Laboratory data

compound	heat of fusion (measured) [kcal/mol]
TeCl4	4.5
Na2ZrCl6	4
Ba (bcc)	1.8
Rb (Im-3m, bcc)	0.53
Na4SiO4	14